Measured properties

In the laboratory, ZnS shows an electron mobility of 230 cm²/(V s).
According to lab measurements, CdSe (hexagonal) has an electron mobility of 650 cm²/(V s).
In the laboratory, Cd2GeO4 (amorphous) shows an electron mobility of 12 cm²/(V s).
In the laboratory, In2S3 (β, n-type, highest reported value, 298 K) shows an electron mobility of 17.6 cm²/(V s).
According to lab measurements, SiC (P63mc, 6H, along a) has an electron mobility of 370 cm²/(V s).
In the laboratory, ZnO (n-type, CVT-grown, annealed 1000 C in O2, peak mobility, Hall, 70 K) shows an electron mobility of 765 cm²/(V s).
In the laboratory, PbTe (1.1e+18 carriers per cm³, n-type, 300 K) shows an electron mobility of 1730 cm²/(V s).
In the laboratory, PbTe (polycrystal, 1.2e+19 carriers per cm³, n-type, hot-pressed, Hall) shows an electron mobility of 221 cm²/(V s).
According to lab measurements, AlN (film, 1.8e+15 carriers per cm³, Si-doped, n-type, Hall, 300 K) has an electron mobility of 125 cm²/(V s).
In the laboratory, ZnSe (n-type, Al-based dopant, 1e17 cm-3 carriers at room temperature, maximum versus temperature, Hall, 125 K) shows an electron mobility of 800 cm²/(V s).
According to lab measurements, ZnO (film, 3.6e+17 carriers per cm³, n-type, Te-doped, Hall) has an electron mobility of 69 cm²/(V s).
According to lab measurements, Si (1e+17 carriers per cm³, low field, doping density 1e17 cm-3, 300 K) has an electron mobility of 800 cm²/(V s).